Experimental results

## CaMgSi2O6 (C2/c, diopside)
Measured results
density: 3.3 g/cm³